Laboratory data

- TiSi2 (film, co-evaporated, annealed at ≤1000 C): resistivity (experimental) 21 μΩ cm
- Fe0.512Ni0.488 (50 wt% Fe, 400 K): resistivity (experimental) 43.7 μΩ cm